Reported measurements

compound & method & density [g/cm³] \\
\hline
P2O5 (amorphous) & experiment & 2.4 \\
Al2SiO5 (Pnma, sillimanite, specific gravity, natural mineral) & experiment & 3.2 \\
PtSe3 & experiment & 7.2 \\
Y3Al5O12 (garnet) & experiment & 4.6 \\
Al2(SO4)3(H2O)18 & experiment & 1.6 \\
Al2O3 (α, 298 K) & experiment & 4 \\
ZnSO4 (orthorhombic, 298 K) & experiment & 3.8 \\
GeAs2Te4 (trigonal) & experiment & 6.3 \\
Al2O3 (ceramic, high purity, grain size 3-5 um) & experiment & 4 \\
CaHAsO4(H2O)2 (pharmacolite) & experiment & 2.7 \\
SiO2 (low tridymite (γ-tridymite in source's naming)) & experiment & 2.3 \\
Ca3Fe2(SiO4)1.15(OH)7.4 (hydroandradite, given as specific gravity) & experiment & 3.2 \\
KTaO3 (Pm-3m, cubic) & experiment & 7 \\
CaAl2(PO4)2(OH)2(H2O) (gatumbaite) & experiment & 2.9 \\
Cu3As (domeykite, hexagonal) & experiment & 8 \\
Y (P63/mmc, hcp) & experiment & 4.5 \\
CsCN (cubic, 298 K) & experiment & 3.3 \\
Al2SiO4F2 (topaz) & experiment & 3.6 \\
Mn44Zn6Mg4Fe2(AsO3)4(AsO4)6(SiO4)12(OH)36 (P6322, kraisslite, measured specific gravity) & experiment & 3.9 \\
Ti (wire) & experiment & 4.5 \\
Mg64Ni21Nd15 (amorphous) & experiment & 3.7 \\
Mg(ClO4)2(NH3)6 (cubic, 293 K) & experiment & 1.4 \\
Co0.5Fe0.5 (298 K) & experiment & 8.2 \\
KHSO4 (298 K) & experiment & 2.3 \\
PbS (galena, mineral, from specific gravity) & experiment & 7.5 \\
CeN & experiment & 8.1 \\
ZrB2 (theoretical density) & experiment & 6.1 \\
(NH4)2SiF6 (cryptohalite, specific gravity) & experiment & 2 \\
BaSnO3 (cubic, 298 K) & experiment & 7.2 \\
FeS2 (Pnnm, marcasite, 298 K) & experiment & 4.9 \\
Fe3Si2O5(OH)4 (P31m, greenalite, calculated from X-ray cell) & experiment & 3.1 \\
NH4NO3 (solid, solid (full) density) & experiment & 1.7 \\